Values from experiment

| formula | Knoop hardness [kgf/mm²], experimental |
|---|---|
| CrN (film, HK 0.05, 20 um random arc coating on cemented carbide) | 2900 |
| SiC (F-43m, β) | 2880 |